- FeUO4 (Pbcn, second transition to ferromagnetic state near 42 K): Néel temperature (measured) 54 K
- BaFe2As2 (polycrystal): Néel temperature (measured) 143 K
- LuFe6Ge6: Néel temperature (measured) 452 K
- BiCoO3 (ceramic): Néel temperature (measured) 470 K
- CrSb (P63/mmc, NiAs type): Néel temperature (measured) 723 K
- CoF3 (rhombohedral): Néel temperature (measured) 460 K
- ErCrO3: Néel temperature (measured) 133.2 K
- YMnO3 (P63cm, hexagonal P6_3cm): Néel temperature (measured) 70 K